Reported measurements

- CuB(OH)4Cl (P4/n, bandylite, measured specific gravity): density (measured) 2.8 g/cm³
- SiO2 (α-quartz (high, hexagonal), high-temperature form, stable 573-870 C): density (measured) 2.5 g/cm³
- Co (Fm-3m, fcc, 298 K): density (measured) 8.8 g/cm³
- K3Th(NO3)7: density (measured) 2.8 g/cm³
- Bi2Se3 (R-3m): density (measured) 7.7 g/cm³
- Cr (pure, 301 K): density (measured) 7.2 g/cm³
- Nb4AlC3 (413 MAX phase): density (measured) 7 g/cm³
- Be2(BO3)(OH) (Pbca, hambergite): density (measured) 2.4 g/cm³